Researchers measured S and found that its melting point is 112.8 °C.
Researchers measured Pu2S3 (congruent) and found that its melting point is 1725 °C.
When Al2O3 (ceramic, α, 99.9% pure, fine-grained) is measured, the melting point is 2015 °C.
Researchers measured ThS2 (melts with decomposition) and found that its melting point is 1930 °C.